Laboratory data

composition, source, static permittivity
CdSe (298 K), experimental, 9.9
"Al2O3 (ceramic, 99% alumina, sintered, not fully dense, 1 kHz to 1 GHz, 298 K)", experimental, 9.4
"Ba0.9Sr0.1TiO3 (ceramic, tetragonal, 298 K)", experimental, 1500
"La4PrCrTi3O15 (ceramic, microwave frequency)", experimental, 34.6
"Ba5SrNb4ZrO18 (ceramic, microwave frequency)", experimental, 39.5
S, experimental, 3.44
"BaF2 (Fm-3m, fluorite, 298 K)", experimental, 6.94
"PbNb2O6 (ceramic, free (constant stress), poled ceramic, along poling axis, along c)", experimental, 225